compound, source, density [kg/m³]
"NiO (theoretical or single-crystal density, 298 K)", measured, 6810
"Fe2Al4(SiO4)2O2(OH)4 (P-1, chloritoid)", measured, 3580
"C (amorphous, film, a-C, dc magnetron sputtered at 20 W)", measured, 2100
"HgO (Pnma, montroydite)", measured, 11100
"NH4Al(SO4)2(H2O)12 (cubic, 298 K)", measured, 1640
Ta2O5 (columbite type), measured, 8200
Co (at STP), measured, 8860
Ti, measured, 4510
"CaSO4(H2O)0.8 (P3121, hemihydrate, trigonal)", measured, 2780
Sb, measured, 6620
"Al (99.75% purity, 293 K)", measured, 2700
Au0.698Pt0.302, measured, 19900
La2Ti2O7 (P21/m), measured, 5680
"LaCrO3 (from lattice constants, 298 K)", measured, 6770
"Ce (hexagonal, 293 K)", measured, 6690
LaS, measured, 5660